Measurements on Ge (Fd-3m, diamond, 298 K) yield an elastic constant C12 of 48 GPa.

By experiment, one obtains for LiI (298 K) an elastic constant C12 of 14 GPa.

Measurements on InP (cubic, 298 K) yield an elastic constant C12 of 58 GPa.

Measurements on CsI (Pm-3m, CsCl type, 298 K) yield an elastic constant C12 of 6.7 GPa.